Measured properties

By experiment, one obtains for Ni0.485Al0.515 (δ, for Co, 1323 to 1623 K) an activation energy of diffusion of 59.9 kcal/mol.
Measurements on LiF (tritium from neutron irradiation, below 500 C, for T) yield an activation energy of diffusion of 51 kcal/mol.
By experiment, one obtains for Ag0.515Mg0.485 (Pm-3m, B2, for Ag, 773 to 973 K) an activation energy of diffusion of 39.5 kcal/mol.
Measurements on Li2Si2O5 (amorphous, glass, below Tg, for Na) yield an activation energy of diffusion of 26.15 kcal/mol.
Measurements on Ni (for Co, 1021 to 1465 K) yield an activation energy of diffusion of 64.7 kcal/mol.
Measurements on Cu0.899Zn0.101 (polycrystal, for Zn, 1022 to 1252 K) yield an activation energy of diffusion of 45.6 kcal/mol.
By experiment, one obtains for SiO2 (amorphous, fused silica, Ilmenau silica glass, homogeneous region, for Na, 1073 to 1373 K) an activation energy of diffusion of 21.8 kcal/mol.
Measurements on Pd0.7Ag0.3 (for H) yield an activation energy of diffusion of 5.6 kcal/mol.
Measurements on FeO (wustite, self-diffusion, iron-deficient; prefactor proportional to iron deficiency, for Fe, 1073 to 1373 K) yield an activation energy of diffusion of 27.8 kcal/mol.
Measurements on KAlSi3O8 (orthoclase, for Rb) yield an activation energy of diffusion of 73 kcal/mol.
Measurements on Ti (polycrystal, β, higher-energy term of two listed, for Cr, 1223 to 1873 K) yield an activation energy of diffusion of 61 kcal/mol.
Measurements on CuZn (β, beta brass, for Zn) yield an activation energy of diffusion of 22.8 kcal/mol.
Measurements on Fe (fcc, for Ni) yield an activation energy of diffusion of 66 kcal/mol.
Measurements on Nb (chemical diffusion, near 0 at.% Mo, for Mo, 2073 to 2438 K) yield an activation energy of diffusion of 132 kcal/mol.
By experiment, one obtains for Sn (bct, for Sn, in the basal plane) an activation energy of diffusion of 23.3 kcal/mol.
Measurements on Co (polycrystal, for Ni, 1500 to 1689 K) yield an activation energy of diffusion of 71 kcal/mol.